Experimental results

- AlP (cubic, indirect, 300 K): band gap (lab-measured) 2.5 eV
- SnO2 (P42/mnm, cassiterite, direct, 300 K): band gap (lab-measured) 3.6 eV
- SiO2 (amorphous, fused silica): band gap (lab-measured) 9.6 eV
- Bi2O3 (powder, β, phase in a mixed-phase bismuth silicate powder): band gap (lab-measured) 2.1 eV
- Si (n-type): band gap (lab-measured) 1.1 eV
- Si (linearly extrapolated to 0 K from high-temperature intrinsic carrier concentration, Hall effect and conductivity, 0 K): band gap (lab-measured) 1.2 eV
- GaAs (minimum gap, Varshni fit extrapolated to 0 K, 0 K): band gap (lab-measured) 1.5 eV
- In2O3: band gap (lab-measured) 2.8 eV
- Mg0.86Zn0.14O (film, cubic, PLD film on (0001) sapphire): band gap (lab-measured) 6.0 eV
- AlAs (cubic (Td), indirect): band gap (lab-measured) 2.3 eV
- ZnTe0.63Se0.37: band gap (lab-measured) 2.0 eV
- Si (diamond, approximate value): band gap (lab-measured) 1.1 eV
- P (black phosphorus, direct, many-layer limit, approximate): band gap (lab-measured) 0.3 eV
- Si (low-temperature limit, 0 K): band gap (lab-measured) 1.2 eV
- ZnS (β, direct, 0 K): band gap (lab-measured) 3.8 eV
- Dy2O3 (cubic): band gap (lab-measured) 4.9 eV
- GaP (S- and Si-doped sample, about 1e18 cm-3, 1.6 K): band gap (lab-measured) 2.4 eV
- BN (h-BN): band gap (lab-measured) 5.8 eV
- Re6Se8Cl2 (electronic gap, exfoliated multilayer flakes): band gap (lab-measured) 1.6 eV
- ZnTe (direct): band gap (lab-measured) 2.4 eV
- PbSe (at L point, 300 K): band gap (lab-measured) 0.3 eV
- ZnSnAs2 (sphalerite, approximate, high-temperature form, 298 K): band gap (lab-measured) 0.7 eV
- Rb4GeP4S12 (monoclinic): band gap (lab-measured) 3.0 eV
- InP (intrinsic): band gap (lab-measured) 1.3 eV
- GaN (P63mc, film, wurtzite, low temperature, unstrained C-plane film, reflectance): band gap (lab-measured) 3.5 eV
- BiOF (direct): band gap (lab-measured) 3.6 eV
- Al0.35Ga0.65As (film, host layers of quantum well solar cell): band gap (lab-measured) 1.9 eV
- Ga2O3 (C2/m, β): band gap (lab-measured) 4.5 eV
- TiO2 (rutile, synthetic): band gap (lab-measured) 3.0 eV
- CuFeS2 (298 K): band gap (lab-measured) 0.5 eV
- ZnSe0.5Te0.5: band gap (lab-measured) 2.1 eV
- SrTiO3 (approximate; Nb-doped, valence band maximum below Fermi level taken as at conduction band minimum, photoemission): band gap (lab-measured) 3.1 eV